Measured properties

By experiment, one obtains for Co (mean from room temperature to an upper limit between 540 and 980 C) a linear thermal expansion coefficient of 12 10⁻⁶/K.